Values from experiment

When SiO2 (β-quartz, 18O tracer, in 0.21 at oxygen, for O, 1143 to 1453 K) is measured, the activation energy of diffusion is 195 kJ/mol.
Researchers measured MgO (for O, 1573 to 2023 K) and found that its activation energy of diffusion is 260.8 kJ/mol.
Researchers measured Ni0.779Cr0.219Mn0.002 (for Cr, 1373 to 1543 K) and found that its activation energy of diffusion is 283.4 kJ/mol.
Researchers measured V (for V, 1915 to 2115 K) and found that its activation energy of diffusion is 409 kJ/mol.
When SiO2 (amorphous, for Ne) is measured, the activation energy of diffusion is 44.3 kJ/mol.
When Ti (polycrystal, β, second term (Q2) of two-exponential fit, for Cr, 1243 to 1923 K) is measured, the activation energy of diffusion is 147.8 kJ/mol.
When Fe2Al (A2/B2, approximate composition, for In) is measured, the activation energy of diffusion is 239 kJ/mol.
When Ge (for Bi) is measured, the activation energy of diffusion is 239 kJ/mol.